Q: What Curie temperature has been measured for LaMnO3 (R-3c, rhombohedral)?
A: 140 K.

Q: What Curie temperature has been measured for ErRh4B4 (onset of ferromagnetic order on cooling, zero field)?
A: 0.9 K.